Laboratory data

Q: What heat capacity has been measured for LiI (Fm-3m, B1, 298 K)?
A: 54.4 J/(mol K).

Task: give the experimental result for Li2CO3 (298 K).
Answer: heat capacity 96.2 J/(mol K)

Q: What heat capacity has been measured for Sn (at STP)?
A: 26.8 J/(mol K).

Q: What heat capacity has been measured for CsF (298.15 K)?
A: 51.98 J/(mol K).